Measured properties

As measured, Mg6Cr2CO3(OH)16(H2O)4 (stichtite) is found to have a unit cell of a = 6.18 Å, c = 46.38 Å.
Na2CsC60 (fcc, sample No. 1 of two with same nominal composition) was studied experimentally, and its unit cell equals a = 14.13 Å.
As measured, CaZrSi3O9(H2O)3 (R32, calciohilairite) is found to have a unit cell of a = 10.5 Å, c = 7.97 Å.
As measured, HKMg2B12O16(OH)10(H2O)4 (kaliborite) is found to have a unit cell of a = 18.53 Å, b = 8.43 Å, c = 14.67 Å.
As measured, PrLiGe2 (CaLiGe2 type) is found to have a unit cell of a = 7.81 Å, b = 3.95 Å, c = 10.7 Å.
CdTe was studied experimentally, and its unit cell equals a = 6.48 Å.
As measured, MoSi2 (I4/mmm, C11b) is found to have a unit cell of a = 3.21 Å, c = 7.83 Å.
As measured, Ti3SiC2 (312 MAX phase) is found to have a unit cell of a = 3.07 Å, c = 17.67 Å.
ZnCo2O4 (Fd-3m, spinel) was studied experimentally, and its unit cell equals a = 8.11 Å.
As measured, NaCa2Al5Si5O20(H2O)5 (thomsonite) is found to have a unit cell of a = 13.07 Å, b = 13.09 Å, c = 13.25 Å.
As measured, Tl2Ba2CaCu2O8 (Tl-2212) is found to have a unit cell of a = 3.85 Å.
GeS (orthorhombic) was studied experimentally, and its unit cell equals c = 3.65 Å.
As measured, Be4Si2O7(OH)2 (bertrandite) is found to have a unit cell of a = 8.72 Å, b = 15.26 Å, c = 4.57 Å.
TiO2 (brookite) was studied experimentally, and its unit cell equals a = 5.14 Å, b = 5.46 Å, c = 9.18 Å.
As measured, (NH4)2CrO4 is found to have a unit cell of b = 6.29 Å.
Ba3(BO3)(PO4) (hexagonal) was studied experimentally, and its unit cell equals a = 5.49 Å, c = 14.76 Å.
Mn7(AsO4)2(OH)8 (allactite) was studied experimentally, and its unit cell equals a = 11.03 Å, b = 12.12 Å, c = 5.51 Å.
As measured, Be2C (Fm-3m, CaF2 type) is found to have a unit cell of a = 4.34 Å.
MnAl2O4 (Fd-3m, spinel) was studied experimentally, and its unit cell equals a = 8.26 Å.
Bi2Sr2CuO6 (Bi2201, tetragonal subcell) was studied experimentally, and its unit cell equals a = 3.81 Å.
GaN (F-43m, zincblende, 300 K) was studied experimentally, and its unit cell equals a = 4.5 Å.
As measured, CaTb0.5Ta0.5O3 (monoclinic perovskite) is found to have a unit cell of a = 4.03 Å, b = 4.03 Å, c = 4.03 Å.
NaCoSO4F(H2O)2 (monoclinic) was studied experimentally, and its unit cell equals a = 5.73 Å, b = 7.31 Å, c = 7.19 Å.
ZnAl2S4 (Fd-3m, H1_1 spinel) was studied experimentally, and its unit cell equals a = 9.97 Å.